Values from experiment

WSi2 (tetragonal) by measurement -> resistivity 33.4 μΩ cm
La (273 K) by measurement -> resistivity 65 μΩ cm
Ho (P63/mmc, hcp, in the basal plane, 300 K) by measurement -> resistivity 91 μΩ cm
Ga (electrical conductivity, high-purity, approximate, 300 K) by measurement -> resistivity 15.2 μΩ cm
Ag (ideal, residual resistivity subtracted, 80 K) by measurement -> resistivity 0.29 μΩ cm
Ta by measurement -> resistivity 14.5 μΩ cm
Mg (in the basal plane) by measurement -> resistivity 4.6 μΩ cm
Ir (273 K) by measurement -> resistivity 4.71 μΩ cm
Re (P63/mmc, hcp, 1573 K) by measurement -> resistivity 87 μΩ cm
LiSn (electrical conductivity, 523 K) by measurement -> resistivity 42.7 μΩ cm
Cr23C6 (298 K) by measurement -> resistivity 126.9 μΩ cm
Ni0.468Fe0.532 (technical alloy) by measurement -> resistivity 45 μΩ cm
NbC (cubic) by measurement -> resistivity 51.1 μΩ cm
Cu (printed as dc conductivity, 293 K) by measurement -> resistivity 1.72 μΩ cm
Ni (ideal part, residual resistivity excluded, 298 K) by measurement -> resistivity 6.85 μΩ cm
Al (bulk metal) by measurement -> resistivity 2.7 μΩ cm
Pt (average value for heating conductor, 293 K) by measurement -> resistivity 10 μΩ cm
Nb5Ge3 (α, 298 K) by measurement -> resistivity 118.2 μΩ cm
Mn (α, well annealed, at least 99.99% pure, 500 K) by measurement -> resistivity 150.1 μΩ cm
Cu0.952Mn0.048 (293 K) by measurement -> resistivity 17.9 μΩ cm
Sc (293 K) by measurement -> resistivity 50.9 μΩ cm
Gd (polycrystal, hcp, temperature-independent part subtracted, 273 K) by measurement -> resistivity 140 μΩ cm
Al (293 K) by measurement -> resistivity 2.857 μΩ cm
U (ideal, residual resistivity subtracted, 250 K) by measurement -> resistivity 22.3 μΩ cm
Zr (hcp) by measurement -> resistivity 44 μΩ cm
TiN (conductivity, 298 K) by measurement -> resistivity 21.7 μΩ cm
Ni80P14B6 (amorphous, metallic glass) by measurement -> resistivity 98 μΩ cm
Fe (Im-3m, bcc, ideal resistivity, impurity part subtracted, 273.15 K) by measurement -> resistivity 8.71 μΩ cm
Fe80P16C3B1 (amorphous) by measurement -> resistivity 168 μΩ cm
Na (302.55 K) by measurement -> resistivity 5.23 μΩ cm
Tl (conductivity, pure, 371.7 K) by measurement -> resistivity 24.7 μΩ cm
Pu0.934Ga0.066 (δ, 298 K) by measurement -> resistivity 113 μΩ cm